The valence and conduction bands of LiAlB14 are separated by 1.82 eV.

What is the band gap of B4LuRu4? It has none, as it is a metal.